Values from experiment

Experiments find that RbH (298 K) has a formation enthalpy of -11 kcal/mol.
Experiments find that CaSO4 (soluble, α) has a formation enthalpy of -340 kcal/mol.
Experiments find that Mg(OH)2 (P-3m1, brucite, 298 K) has a formation enthalpy of -224 kcal/mol.
Experiment gives SnBr2 (298 K) a formation enthalpy of -64 kcal/mol.
Experiment gives KBr a formation enthalpy of -96 kcal/mol.
Experiments find that TaN (hexagonal, 298 K) has a formation enthalpy of -58 kcal/mol.
Experiment gives UO2F2 (298 K) a formation enthalpy of -399 kcal/mol.
Experiment gives W5Si3 (298 K) a formation enthalpy of -32 kcal/mol.
Experiments find that RhBr3 (298 K) has a formation enthalpy of -50 kcal/mol.
Experiments find that Cs2SbBr5 (298 K) has a formation enthalpy of -264 kcal/mol.
Experiment gives Ta2Si (298 K) a formation enthalpy of -31 kcal/mol.
Experiments find that V3O5 (298 K) has a formation enthalpy of -465 kcal/mol.
Experiment gives AgO (298 K) a formation enthalpy of -2.8 kcal/mol.
Experiments find that Ca2P2O7 (308 K) has a formation enthalpy of -797 kcal/mol.
Experiments find that Cu2Sb has a formation enthalpy of -2.8 kcal/mol.
Experiments find that RbCNS (thiocyanate) has a formation enthalpy of -54 kcal/mol.